Measurements on PF5 (triple point, 427 mm Hg) yield a melting point of 179.4 K.
Measurements on K yield a melting point of 335.3 K.